{"formula": "CdSiO3 (monoclinic)", "source": "measured", "density [g/cm³]": 4.928}
{"formula": "BiMg2(VO4)O2 (Cmcm, calculated from X-ray cell)", "source": "measured", "density [g/cm³]": 5.093}
{"formula": "BaCd11 (I41/amd, BaCd11 type, directly measured)", "source": "measured", "density [g/cm³]": 8.2}
{"formula": "Fe3P", "source": "measured", "density [g/cm³]": 7.11}
{"formula": "CaAl2Si2O8 (low-anorthite (δ))", "source": "measured", "density [g/cm³]": 2.77}
{"formula": "NH4Br (cubic, 237 K)", "source": "measured", "density [g/cm³]": 2.4497}
{"formula": "NiAs (P63/mmc, niccolite)", "source": "measured", "density [g/cm³]": 7.8}
{"formula": "Ni (fcc)", "source": "measured", "density [g/cm³]": 8.89}